Laboratory data

- CdSe (hexagonal, point group 6mm, direct, 298 K): band gap (experimental) 1.74 eV